Experimental results

Q: What saturation moment per atom has been measured for La0.6Sr0.4MnO3 (4.2 K)?
A: 0.68 μB.

Task: give the experimental result for Co (Fm-3m, β).
Answer: saturation moment per atom 1.8 μB

Task: give the experimental result for GdFe10Mo2 (I4/mmm, ThMn12 type, 4.2 K).
Answer: saturation moment per atom 0.75 μB

Task: give the experimental result for Co2FeSi (film, film on Al2O3, extrapolated to 0 K, 0 K).
Answer: saturation moment per atom 1.2 μB

Task: give the experimental result for Fe (film, bcc, 5.5 monolayer film between Ag layers on Ag(001), layer-averaged, low temperature).
Answer: saturation moment per atom 2.6 μB

Q: What saturation moment per atom has been measured for Fe3O4?
A: 0.58 μB.

Q: What saturation moment per atom has been measured for Fe3Ge (hexagonal)?
A: 1.5 μB.

Task: give the experimental result for Rh2MnSn (L21, spontaneous magnetisation at 4.2 or 5 K).
Answer: saturation moment per atom 0.78 μB

Task: give the experimental result for Ni (Fm-3m, fcc).
Answer: saturation moment per atom 0.62 μB

Q: What saturation moment per atom has been measured for Th2Fe14B (4.2 K)?
A: 1.8 μB.

Task: give the experimental result for La1.2Sr1.8Mn2O7 (film, 327 structure, laser-ablated c-axis oriented film, composition of target, 5 K).
Answer: saturation moment per atom 0.33 μB

Q: What saturation moment per atom has been measured for Co2TiGa (Fm-3m, L2_1)?
A: 0.2 μB.